Laboratory data

As measured, Sn12Hg (γ, hexagonal) is found to have a unit cell of a = 3.21 Å, c = 3 Å.
As measured, U2MoO8 is found to have a unit cell of a = 6.73 Å, b = 23.24 Å, c = 4.12 Å.
ZnAl2O4 (Fd-3m, spinel, quenched from 1473 K) was studied experimentally, and its unit cell equals a = 8.09 Å.
Fe6Ga5 (R3m, low-temperature, Al8Cr5 type) was studied experimentally, and its unit cell equals a = 12.46 Å.